Values from experiment

[measured] Ti (at least 99.9% pure, 1800 K): thermal conductivity = 0.271 W/(cm K)